| Material | Bandgap (eV) |
|---|---|
| Ga4SnSe7 | 2.55 |
| In2Se3 (R3m) | 1.35 |